## BaF2
Experimental results
refractive index: 1.476

## BaAl2Si2O8(H2O) (P21, at 589 nm, cymrite, least principal value)
Experimental results
refractive index: 1.611

## CaMnSiO4 (at 589 nm, greatest principal value)
Experimental results
refractive index: 1.736

## Ca2B6O11(H2O)5 (at 687 nm, colemanite, greatest principal value)
Experimental results
refractive index: 1.6098

## NH4H2PO4 (at 546.1 nm, along c)
Experimental results
refractive index: 1.483

## Ge (at 413.3 nm)
Experimental results
refractive index: 4.08

## (NPCl2)3 (Pnma, at 589 nm, least principal value, 298 K)
Experimental results
refractive index: 1.619

## Zn3(PO4)2(H2O)4 (at 589 nm, least principal value)
Experimental results
refractive index: 1.614

## K5Pr(SO4)4 (at 488 nm, least principal value)
Experimental results
refractive index: 1.556

## LiNbO3
Experimental results
refractive index: 2.09

## SiC (F-43m, polycrystal, at 633 nm, β, CVD)
Experimental results
refractive index: 2.635

## BaMgF4 (at 532 nm, along c)
Experimental results
refractive index: 1.4678

## Nd(Ag(CN)2)3(H2O)3 (at 589 nm, least principal value)
Experimental results
refractive index: 1.689

## YAlO3 (at 1000 nm, least principal value, 293 K)
Experimental results
refractive index: 1.9111

## SiO2 (at 589 nm, high quartz, in the basal plane)
Experimental results
refractive index: 1.53

## MgF2 (at 30.4 nm)
Experimental results
refractive index: 0.93

## CdS (average index, visible)
Experimental results
refractive index: 2.5

## InP (F-43m, zincblende)
Experimental results
refractive index: 3.3

## Al4C3 (at 589 nm, along c)
Experimental results
refractive index: 2.75

## Mg2Al2SiO5(OH)4 (at 589 nm, amesite, single value for birefringent crystal)
Experimental results
refractive index: 1.58

## VOSO4(H2O)5 (at 589 nm, least principal value)
Experimental results
refractive index: 1.548

## BiAsO4 (at 589 nm, monoclinic, least principal value)
Experimental results
refractive index: 2.14

## Ca3SiO5 (at 589 nm, along c)
Experimental results
refractive index: 1.717

## Be3Al2Si6O18 (at 643 nm, beryl, colourless, in the basal plane, 293 K)
Experimental results
refractive index: 1.5718

## Ta2O5 (amorphous, film)
Experimental results
refractive index: 2.06

## K2CuCl4(H2O)2 (at 589 nm, middle principal value)
Experimental results
refractive index: 1.6485

## GeO2 (amorphous, at 9174 nm, vitreous)
Experimental results
refractive index: 0.99

## K3Li2Nb5O15 (at 1064.2 nm, in the basal plane)
Experimental results
refractive index: 2.2057

## LiF (film, at 550 nm)
Experimental results
refractive index: 1.4

## Fe3(PO4)2(H2O)8 (at 589 nm, vivianite, fresh, unoxidised, greatest principal value)
Experimental results
refractive index: 1.6294

## Ca (at 404.6 nm, in vacuum)
Experimental results
refractive index: 0.34

## Tl3AsSe3 (at 9917 nm, along c, 300 K)
Experimental results
refractive index: 3.155